formula, source, unit cell
"Th6Mn23 (Fm-3m, D8a)", measured, a = 12.443 Å
(UO2)(SeO4) (α), measured, "a = 6.909 Å, b = 5.525 Å, c = 13.318 Å"